For Zr₃Tl, the band gap is zero.

TlGaS₂ (Eg = 2.45 eV) is a semiconductor.